Bi2(SnO3)3 (ceramic, sample density 7.60 g/cm3, 319.1 K) by measurement -> thermal conductivity 0.0277 W/(cm K)
SiC (4H, n-type, doping 1e17 cm-3) by measurement -> thermal conductivity 2.9 W/(cm K)
GaAs (F-43m, zincblende, 300 K) by measurement -> thermal conductivity 0.46 W/(cm K)
PbTe (lattice part, 300 K) by measurement -> thermal conductivity 0.022 W/(cm K)
Cr (70 K) by measurement -> thermal conductivity 2.08 W/(cm K)
TiO2 (P42/mnm, rutile, recommended value, 99.997% pure, along c, 100 K) by measurement -> thermal conductivity 0.235 W/(cm K)
Al2SiO4F2 (topaz, natural Brazil topaz, some OH may replace F, along b, 314.2 K) by measurement -> thermal conductivity 0.182 W/(cm K)
Al2O3 (R-3c, sapphire, heat flow at 60 degrees to c axis, high-purity synthetic, 300 K) by measurement -> thermal conductivity 0.46 W/(cm K)
LaAlO3 (90 K) by measurement -> thermal conductivity 0.35 W/(cm K)
Y3Al5O12 (Nd-doped, 1.4e20 cm-3, 300 K) by measurement -> thermal conductivity 0.13 W/(cm K)
Cu (purity at least 99.9%, 30 K) by measurement -> thermal conductivity 43 W/(cm K)
SiC (P63mc, 6H, n-type, N and Al impurities about 1e19 per cm3, in the basal plane, 300 K) by measurement -> thermal conductivity 4.2 W/(cm K)
Te (194 K) by measurement -> thermal conductivity 0.0215 W/(cm K)
Ni (purity at least 99.9%, 1400 K) by measurement -> thermal conductivity 0.804 W/(cm K)
CuInSe2 (I-42d, chalcopyrite) by measurement -> thermal conductivity 0.09 W/(cm K)
Si (423 K) by measurement -> thermal conductivity 1 W/(cm K)
Ag (99.999+% pure, recommended value, 100 K) by measurement -> thermal conductivity 4.5 W/(cm K)
PbTe (Fm-3m, B1) by measurement -> thermal conductivity 0.022 W/(cm K)
Ge (near-intrinsic, 300 K) by measurement -> thermal conductivity 0.65 W/(cm K)
Te (hexagonal, 300 K) by measurement -> thermal conductivity 0.02 W/(cm K)
Cd (polycrystal, 298.2 K) by measurement -> thermal conductivity 0.969 W/(cm K)
GaAs (polycrystal, 500 K) by measurement -> thermal conductivity 0.25 W/(cm K)
GaN (2H) by measurement -> thermal conductivity 2.5 W/(cm K)
GaAs (423 K) by measurement -> thermal conductivity 0.3 W/(cm K)
Si3N4 (hexagonal) by measurement -> thermal conductivity 0.126 W/(cm K)
Si (polycrystal, polysilicon) by measurement -> thermal conductivity 0.3 W/(cm K)
Co0.07Fe2.93O4 (annealed, vacancy concentration 8e18 cm-3, 99.55 K) by measurement -> thermal conductivity 0.039 W/(cm K)
AlSb (F-43m, polycrystal, zincblende, large grain, 300 K) by measurement -> thermal conductivity 0.56 W/(cm K)
Cu99.9Zn0.1 (maximum of kappa versus temperature, 30 K) by measurement -> thermal conductivity 8.7 W/(cm K)
Y (hexagonal, 298 K) by measurement -> thermal conductivity 0.12 W/(cm K)
C (Fd-3m, diamond, type IIb, 200 K) by measurement -> thermal conductivity 22.6 W/(cm K)
Zn (273 K) by measurement -> thermal conductivity 1.25 W/(cm K)